Values from experiment

By experiment, one obtains for Ti (Im-3m, β, bcc, for Cr) an activation energy of diffusion of 35.3 kcal/mol.
Measurements on Li (polycrystal, for Bi, 414 to 450 K) yield an activation energy of diffusion of 47.3 kcal/mol.